Experimental results

Researchers measured BaTiO3 (ceramic, 0.05 wt% Ho additive, at 1 kHz, 300 K) and found that its static permittivity is 1177.
When LaPO4 (ceramic, microwave frequency) is measured, the static permittivity is 11.1.